Laboratory data

Q: What Knoop hardness has been measured for C (Fd-3m, polycrystal, diamond)?
A: 50 GPa.

Q: What Knoop hardness has been measured for TiC (ceramic, 100 g load, commercial hot pressed, 98+% dense)?
A: 26 GPa.